In the laboratory, SiC (800 K) shows a linear thermal expansion coefficient of 4.9 10⁻⁶/K.
In the laboratory, Y3Al5O12 (garnet, 100 K) shows a linear thermal expansion coefficient of 2 10⁻⁶/K.
According to lab measurements, SiO2 (amorphous, fused silica, 243 to 343 K) has a linear thermal expansion coefficient of 0.5 10⁻⁶/K.
In the laboratory, Au (1000 K) shows a linear thermal expansion coefficient of 18.6 10⁻⁶/K.
According to lab measurements, LiAlSi4O10 (polycrystal, petalite, 293 to 673 K) has a linear thermal expansion coefficient of 0 10⁻⁶/K.
In the laboratory, AgI (α-, β-AgI, 100 K) shows a linear thermal expansion coefficient of -0.3 10⁻⁶/K.
In the laboratory, CsF (Fm-3m, rock-salt, 10 K) shows a linear thermal expansion coefficient of 0.25 10⁻⁶/K.
According to lab measurements, Gd2Fe16.5Cr0.5 (P63/mmc, Th2Ni17 type, along a, 294 to 552 K) has a linear thermal expansion coefficient of 9.22 10⁻⁶/K.
According to lab measurements, Ga2O3 (β, along [100], 300 K) has a linear thermal expansion coefficient of 1.04 10⁻⁶/K.
In the laboratory, AlN (ceramic, substrate ceramic) shows a linear thermal expansion coefficient of 4.6 10⁻⁶/K.
In the laboratory, Fe (974 K) shows a linear thermal expansion coefficient of 16.17 10⁻⁶/K.
According to lab measurements, PbTiO3 (tetragonal perovskite, along c) has a linear thermal expansion coefficient of -54.2 10⁻⁶/K.
In the laboratory, Fe2Mo3O12 (P21/c, monoclinic, average linear, 298 to 773 K) shows a linear thermal expansion coefficient of 9.7 10⁻⁶/K.
In the laboratory, CaB6 (293 to 1073 K) shows a linear thermal expansion coefficient of 6.5 10⁻⁶/K.
According to lab measurements, Be (polycrystal, extruded and annealed, perpendicular to extrusion axis, approximate) has a linear thermal expansion coefficient of 11.6 10⁻⁶/K.
According to lab measurements, ZrH2 (tetragonal, along c, 298 K) has a linear thermal expansion coefficient of 30.6 10⁻⁶/K.